Measured properties

compound & method & thermal conductivity [W/(m K)] \\
\hline
Pt (293 K) & experiment & 69.62 \\